Experimental results

formula & method & Debye temperature [K] \\
\hline
Ar (solid, low-temperature value) & experiment & 92 \\
C (Fd-3m, diamond) & experiment & 2040 \\
Sm (α, at 0 K, elastic) & experiment & 169 \\
Nb (from data between 3 K and about Tc, calorimetric) & experiment & 241 \\
Bi (calorimetric) & experiment & 100 \\
Sb (low-temperature limit, calorimetric) & experiment & 211 \\
LiF (Fm-3m) & experiment & 735 \\
NbC0.91 (Fm-3m, B1 (NaCl type), calorimetric) & experiment & 555 \\